As measured, PbSe (Fm-3m, NaCl type, type of average not stated; anisotropy 2, 4 K) is found to have a hole mass of 0.041 m_e. As measured, InSe (γ, in the basal plane) is found to have a hole mass of 0.73 m_e. GaAs (1.5e+20 carriers per cm³, optical effective mass, p-type, heavily doped, 298 K) was studied experimentally, and its hole mass equals 0.36 m_e. GaN (P63mc, wurtzite) was studied experimentally, and its hole mass equals 0.8 m_e.